Ca (Fm-3m, ccp, average of several determinations, 298 K) | lab-measured | unit cell a = 5.588 Å
Mn3B(PO4)(OH)6 (seamanite) | lab-measured | unit cell a = 7.823 Å